Reported measurements

[experimental] In14P14Pt72 (P4/mmm, powder, AsPd5Tl type): unit cell = a = 3.93 Å, c = 6.95 Å